Experimental results

By experiment, one obtains for (NH4)2Mg(SO4)2(H2O)6 (P21/c, at 589 nm, boussingaultite, greatest principal value) a refractive index of 1.4786.
Measurements on SiO2 (P222, at 589 nm, low tridymite, middle principal value) yield a refractive index of 1.479.